Values from experiment

## PbBr2 (298 K)
Experimental results
standard entropy: 39 cal/(mol K)